Measured properties

[measured] GaN (film, 2e+15 carriers per cm³, p-type, Mg-doped, as grown, compensated): hole mobility = 9 cm²/(V s)